Laboratory data

As measured, Be3Al2Si6O18 (P6/mcc, at 589 nm, beryl, along c) is found to have a refractive index of 1.6.
As measured, Fe2SiO4 (at 589 nm, fayalite, least principal value) is found to have a refractive index of 1.8.
As measured, Ge (film, at 5000 nm, 298 K) is found to have a refractive index of 4.3.
Ca8H2(PO4)6(H2O)5 (at 589 nm, octacalcium phosphate, greatest principal value) was studied experimentally, and its refractive index equals 1.6.
GaSb (at 3000 nm) was studied experimentally, and its refractive index equals 3.9.
CaNd(CO3)2(OH)(H2O) (Pm, at 589 nm, calcioancylite-(Nd), least principal value) was studied experimentally, and its refractive index equals 1.7.
CaF2 (at 1000 nm, cubic) was studied experimentally, and its refractive index equals 1.4.
Mg2SiO4 (polycrystal, at 589 nm, β, mean index, very fine-grained pseudo-isotropic sample) was studied experimentally, and its refractive index equals 1.7.